Al2O3 (ceramic, specific gravity 3.8, 293 K) | measured | Young's modulus 350 GPa
ZrB2 (ceramic, hot-pressed, approximate, 1473 K) | measured | Young's modulus 450 GPa